Measured properties

formula	linear thermal expansion coefficient (measured) [10⁻⁶/K]
Te (A8, in the basal plane)	27